KI (static (DC) field) was studied experimentally, and its breakdown field equals 0.57 MV/cm.
SiO2 (amorphous) was studied experimentally, and its breakdown field equals 8 MV/cm.
Al2O3 (film, 14 nm MOCVD film on GaN, O2 pre-treated, not annealed) was studied experimentally, and its breakdown field equals 3.1 MV/cm.
BeO (ceramic, 99.6% pure) was studied experimentally, and its breakdown field equals 0.1 MV/cm.
As measured, SiO2 (amorphous, film, plasma anodic oxidation of Si at 1-10 Pa, before anneal, approximate) is found to have a breakdown field of 4 MV/cm.
As measured, CdS is found to have a breakdown field of 1.8 MV/cm.
As measured, BeO (ceramic, 99.9% BeO) is found to have a breakdown field of 0.14 MV/cm.
As measured, SiO2 (at 1060 nm, RMS optical field, 43 ps pulse, 5.0 um focal spot radius, no self-focusing correction) is found to have a breakdown field of 30.1 MV/cm.
SiO2 (amorphous, film, LPCVD from SiCl2H2 + N2O at 900 C, contains Cl) was studied experimentally, and its breakdown field equals 10 MV/cm.
As measured, Ta2O5 (film, anodized or sputtered) is found to have a breakdown field of 6 MV/cm.
SiC (P63mc, 6H, approximate) was studied experimentally, and its breakdown field equals 3.8 MV/cm.
Si3N4 (amorphous, film, glow discharge film from SiH4 + N2, deposited at 260 C) was studied experimentally, and its breakdown field equals 5 MV/cm.
As measured, Gd2O3 (Ia-3, film, Mn2O3 type, epitaxial (110) ultrathin film 45 Å thick, on GaAs) is found to have a breakdown field of 10 MV/cm.
Al2O3 (6.3 mm thick) was studied experimentally, and its breakdown field equals 0.18 MV/cm.
As measured, Ta2O5 (amorphous, film, approximate, slightly oxygen-deficient) is found to have a breakdown field of 4 MV/cm.
As measured, Al2O3 is found to have a breakdown field of 0.098 MV/cm.